In the laboratory, C8K (stage-1 graphite intercalation compound) shows a Debye temperature of 234.8 K.
In the laboratory, C6Li (from low-temperature T^3 term, calorimetric) shows a Debye temperature of 590 K.
In the laboratory, Ba8Ga14.64Si31.36 (powder, type-I clathrate, diffraction) shows a Debye temperature of 327 K.
According to lab measurements, RbBr (chosen to fit specific heat at 100-300 K, calorimetric, 100 to 300 K) has a Debye temperature of 130 K.
In the laboratory, Sn (from low-temperature T^3 heat capacity, calorimetric) shows a Debye temperature of 200 K.
In the laboratory, ZnS (F-43m, zincblende, low-temperature limit, calorimetric) shows a Debye temperature of 339 K.
In the laboratory, Y3Ga5O12 (Ia-3d, garnet) shows a Debye temperature of 584.5 K.
In the laboratory, KBr (cubic) shows a Debye temperature of 174 K.
According to lab measurements, TiO2 (P42/mnm, rutile, Hill average of single-crystal elastic constants, elastic, 298 K) has a Debye temperature of 784.4 K.
In the laboratory, KBr (limit T to 0 K, calorimetric) shows a Debye temperature of 173 K.
In the laboratory, K (fit where Cv is about half the Dulong-Petit value, calorimetric) shows a Debye temperature of 100 K.
According to lab measurements, NaCl (from measured elastic constants, elastic) has a Debye temperature of 322 K.
In the laboratory, LiF (calorimetric) shows a Debye temperature of 680 K.
According to lab measurements, Si (varies with temperature) has a Debye temperature of 658 K.
According to lab measurements, Mo (high-T fit to heat capacity near half the Debye temperature, calorimetric) has a Debye temperature of 379 K.
In the laboratory, Nb (from low-temperature specific heat, critically selected value, calorimetric) shows a Debye temperature of 277 K.
In the laboratory, B (β, low-temperature limit) shows a Debye temperature of 1370 K.
According to lab measurements, Au (chosen to fit specific heat at 100-300 K, calorimetric, 100 to 300 K) has a Debye temperature of 180 K.
In the laboratory, In (chosen to fit specific heat at 100-300 K, calorimetric, 100 to 300 K) shows a Debye temperature of 100 K.
According to lab measurements, Ti3GeC2 (312 MAX phase, elastic) has a Debye temperature of 728 K.
In the laboratory, SiO2 (quartz) shows a Debye temperature of 586 K.
According to lab measurements, Pd (from data between one third of the Debye temperature and the Debye temperature, resistivity) has a Debye temperature of 270 K.
According to lab measurements, Ar (fcc, 45 K) has a Debye temperature of 90 K.
In the laboratory, Mo0.7Re0.3 (Im-3m, bcc, calorimetric) shows a Debye temperature of 395 K.
In the laboratory, FeS2 (low-temperature limit, near 0 K, calorimetric) shows a Debye temperature of 637 K.
According to lab measurements, C (graphite, limit T to 0 K, calorimetric) has a Debye temperature of 413 K.
According to lab measurements, Zr (hexagonal, mean characteristic temperature) has a Debye temperature of 288 K.
In the laboratory, Pb (fitted to heat capacity curve, calorimetric) shows a Debye temperature of 88 K.
In the laboratory, LiF (from low-temperature T^3 dependence, calorimetric) shows a Debye temperature of 730 K.
According to lab measurements, Rh (bulk value) has a Debye temperature of 350 K.
According to lab measurements, Ar (solid, fit where heat capacity is half the Dulong-Petit value, calorimetric) has a Debye temperature of 85 K.
According to lab measurements, KCl (Debye fit to heat capacity at T near Debye temperature, calorimetric) has a Debye temperature of 230 K.